Values from experiment

- GdAl1.55Ni0.45: saturation moment per atom (lab-measured) 2.02 μB
- SrRuO3 (perovskite): saturation moment per atom (lab-measured) 0.32 μB
- Li0.5Fe2.5O4: saturation moment per atom (lab-measured) 0.371 μB
- Co2FeAl (Fm-3m, L2_1): saturation moment per atom (lab-measured) 1.23 μB
- Fe0.7Co0.3 (approximate, maximum of Slater-Pauling curve): saturation moment per atom (lab-measured) 2.5 μB
- YMnO3 (film, hexagonal, average per Mn over oxygen-deficient strained film on Al2O3 with coexisting ferromagnetic and antiferromagnetic regions): saturation moment per atom (lab-measured) 0.04 μB
- Fe (Im-3m, bcc, 0 K): saturation moment per atom (lab-measured) 2.2 μB
- HoCo4B: saturation moment per atom (lab-measured) 1.07 μB
- Co2FeSi (Fm-3m, full Heusler): saturation moment per atom (lab-measured) 1.48 μB
- Tb: saturation moment per atom (lab-measured) 9.3 μB
- Fe (bcc, total moment, extrapolated to 0 K, 0 K): saturation moment per atom (lab-measured) 2.22 μB
- NdCr2Si2C (P4/mmm, polycrystal, CeMg2Si2 type, polycrystal average, not easy-axis value, 2 K): saturation moment per atom (lab-measured) 0.31 μB